Reported measurements

- Ba2NaNb5O15 (at 532 nm, orthorhombic, tungsten bronze type, along b): refractive index (measured) 2.3655
- CdTe (polycrystal, at 5000 nm, hot-pressed): refractive index (measured) 2.7
- MnSiO3 (at 589 nm, rhodonite, natural iron-poor mineral, least principal value): refractive index (measured) 1.726
- RbHSO4 (at 589 nm, orthorhombic): refractive index (measured) 1.473
- FeTeO3(OH)(H2O) (at 589 nm, sonoraite, least principal value): refractive index (measured) 2.018
- NaCl (at 185 nm): refractive index (measured) 1.89
- K2UO2(SO4)2(H2O)2 (at 589 nm, middle principal value): refractive index (measured) 1.527
- S (at 589.3 nm, least principal value, 298 K): refractive index (measured) 1.957